As measured, NaMn2Si3O8(OH) (serandite) is found to have a density of 3.32 g/cm³.

As measured, PuF6 (orthorhombic, 298 K) is found to have a density of 5.08 g/cm³.

As (R-3m, α, rhombohedral, 298 K) was studied experimentally, and its density equals 5.778 g/cm³.

As measured, Ir is found to have a density of 22.69 g/cm³.

As measured, Ta3B2 (P4/mbm, D5a) is found to have a density of 15 g/cm³.

Cu2GeS3 (cubic, experimental, not X-ray) was studied experimentally, and its density equals 4.45 g/cm³.

As measured, Li2B4O7 (tetragonal) is found to have a density of 2.44 g/cm³.

As measured, CuCl2(H2O)2 (Pmna, eriochalcite) is found to have a density of 2.47 g/cm³.